composition	melting point (measured) [°C]
UN (Fm-3m, NaCl type, liquidus temperature)	2850
Re (hcp)	3170